Values from experiment

## GaAs (for Cr, 1073 to 1373 K)
Experimental results
diffusion prefactor D0: 0.0079 cm²/s

## Co0.56Ga0.44 (polycrystal, for Co)
Experimental results
diffusion prefactor D0: 259 cm²/s

## Si (vacancy mechanism, for Sb)
Experimental results
diffusion prefactor D0: 0.214 cm²/s

## Si (for Se, 1323 to 1523 K)
Experimental results
diffusion prefactor D0: 0.95 cm²/s

## Fe (Im-3m, α, paramagnetic, for Cu, 1045 to 1173 K)
Experimental results
diffusion prefactor D0: 300 cm²/s

## ZnTe (slow component, for Li, 673 to 973 K)
Experimental results
diffusion prefactor D0: 0.029 cm²/s

## Cu0.533Zn0.467 (polycrystal, β, disordered, for Zn, 773 to 1073 K)
Experimental results
diffusion prefactor D0: 0.022 cm²/s

## Fe (γ, for Fe, 1337 to 1668 K)
Experimental results
diffusion prefactor D0: 0.18 cm²/s

## Ag0.523Zn0.477 (β, for Ag)
Experimental results
diffusion prefactor D0: 0.0045 cm²/s

## PbTe (Fm-3m, rock-salt, for Sn, 773 to 1073 K)
Experimental results
diffusion prefactor D0: 0.031 cm²/s

## Au0.495Cd0.505 (for Au, 713 to 823 K)
Experimental results
diffusion prefactor D0: 0.12 cm²/s

## Si (interstitial oxygen, for O)
Experimental results
diffusion prefactor D0: 0.23 cm²/s